Measured properties

GdBa2Cu3O7 (rare-earth sublattice, ordered state, for Gd, along c) | lab-measured | ordered moment 7.4 μB
NiMn (P4/mmm, CuAu type, for Mn) | lab-measured | ordered moment 4 μB
MnTe2 (Pa-3, cubic, for Mn, 4.2 K) | lab-measured | ordered moment 5 μB
Dy2O2S (saturation moment, for Dy) | lab-measured | ordered moment 8 μB